InS (298 K) was studied experimentally, and its heat capacity equals 11.502 cal/(mol K).

CdSe (298 K) was studied experimentally, and its heat capacity equals 11.855 cal/(mol K).

NH4NO3 (solid, 298 K) was studied experimentally, and its heat capacity equals 33.3 cal/(mol K).

Na2CrO4 (298 K) was studied experimentally, and its heat capacity equals 34.126 cal/(mol K).

KHF2 (α, 298 K) was studied experimentally, and its heat capacity equals 18.39 cal/(mol K).

CrSi (298 K) was studied experimentally, and its heat capacity equals 10.792 cal/(mol K).

As measured, Si (cubic) is found to have a heat capacity of 4.64 cal/(mol K).

B (crystalline, 298.16 K) was studied experimentally, and its heat capacity equals 2.65 cal/(mol K).